| formula | melting point [°C], lab-measured |
|---|---|
| ThSe | 1877 |
| K2S2O7 | 414 |